Measured properties

Measurements on Bi2Sr2CaCu2O8 (Bi2212) yield a bulk modulus of 68.6 GPa.

Measurements on CaSO4 (anhydrite, 298 K) yield a bulk modulus of 54.38 GPa.

Measurements on MgO (Fm-3m, halite) yield a bulk modulus of 162 GPa.

By experiment, one obtains for Ag (300 K) a bulk modulus of 104 GPa.

Measurements on W0.53NbMoTa (polycrystal, bcc, as laser-clad deposit, some gas porosity) yield a bulk modulus of 192 GPa.

By experiment, one obtains for ZrC (298 K) a bulk modulus of 220 GPa.

Measurements on Ba (bcc) yield a bulk modulus of 9.6 GPa.

By experiment, one obtains for Re (P63/mmc, hcp, 298 K) a bulk modulus of 364.6 GPa.

By experiment, one obtains for Ag a bulk modulus of 101 GPa.

By experiment, one obtains for NaBr (from single-crystal elastic constants, 298 K) a bulk modulus of 19.6 GPa.

Measurements on FeSe2 (Pnnm, marcasite, third-order Birch-Murnaghan fit, K0' fixed at 4.6, 298 K) yield a bulk modulus of 114.1 GPa.

Measurements on W (bcc) yield a bulk modulus of 323.2 GPa.

By experiment, one obtains for LiBr a bulk modulus of 23.8 GPa.

Measurements on Ce3Bi4Pt3 (approximate, T to 0 K limit, from 0 and 17.7 kbar data) yield a bulk modulus of 95 GPa.

By experiment, one obtains for BeO a bulk modulus of 219.8 GPa.

Measurements on InAs (Fm-3m, rock-salt, high-pressure phase, extrapolated to zero pressure) yield a bulk modulus of 40.6 GPa.

Measurements on CsCl (Pm-3m, CsCl structure, Murnaghan fit to 45 kbar) yield a bulk modulus of 17.12 GPa.

By experiment, one obtains for Li (isothermal) a bulk modulus of 11.556 GPa.

Measurements on ThSe (6-coordinate) yield a bulk modulus of 125 GPa.

By experiment, one obtains for Rh (300 K) a bulk modulus of 270.4 GPa.

By experiment, one obtains for Fe3Al2Si3O12 (Ia-3d, garnet, adiabatic) a bulk modulus of 169 GPa.

Measurements on KCl (from single-crystal elastic constants, 598 K) yield a bulk modulus of 14.9 GPa.

Measurements on Rh (Fm-3m, fcc) yield a bulk modulus of 287 GPa.

Measurements on CsCl (Pm-3m, CsCl type, adiabatic, 293 K) yield a bulk modulus of 18.27 GPa.